Laboratory data

| compound | density [g/cm³], experimental |
|---|---|
| Pb3Al9(PO4)4(SO4)2(OH)18 (R-3m, orpheite, X-ray density) | 4.02 |
| CaCO3 (aragonite, specific gravity) | 2.94 |
| Al2O3 (R-3c, ruby, ruby, 0.05 wt% Cr, 293 K) | 3.98 |
| TmN (cubic, theoretical density) | 10.84 |
| PrSi2 | 5.64 |
| NaMnCrF6 (P321) | 3.52 |
| KAl2(AlSi3O10)(OH)2 (C2/c, muscovite, specific gravity) | 2.8 |
| Nd3Ga5O12 (Ia-3d, garnet, cubic, 293 K) | 6.614 |
| AuCN | 7.122 |
| CeO2 | 7.22 |
| H2O (ice) | 0.9174 |
| S (orthorhombic, 293 K) | 2.06 |
| KGdO2 (R-3m, α-NaFeO2 type) | 5.73 |
| NdS2 | 5.36 |
| Th2N3 (hexagonal) | 10.4 |
| NiSe | 7.36 |
| Na2CO3(H2O)10 (crystallised) | 1.45 |
| Ga2S3 (P63mc, β, wurtzite type, calculated from crystal structure) | 3.67 |
| K2SeO4 (Pnma, H1_6 type) | 3.07 |
| Ba3ZnNb2O9 (P-3m1, 1:2 ordered hexagonal perovskite, theoretical density from lattice parameters) | 6.511 |
| Rb3Sn(PSe5)(P2Se6) (monoclinic, X-ray density) | 4.095 |
| MgO (ceramic, porosity 0 to 5%) | 3.58 |
| MgSO4(H2O)1 (C2/c, kieserite) | 2.57 |
| MnSb (hexagonal, 298 K) | 6.9 |
| Li3Bi (X-ray density) | 5.03 |
| NaCaAlF6(H2O) (pachnolite) | 3.008 |
| Li4GeS4 (orthorhombic, calculated from X-ray cell) | 2.255 |
| Ag2Te (cubic) | 7.7 |
| GaAs (near-stoichiometric, 300 K) | 5.3163 |
| PuOCl (tetragonal) | 8.82 |
| P (yellow phosphorus, 293 K) | 1.82 |
| BaSO4 (barite, pigment, from specific gravity) | 4.45 |